Values from experiment

As measured, KMgCl3(H2O)6 (carnallite, orthorhombic) is found to have a density of 1.6 g/cm³.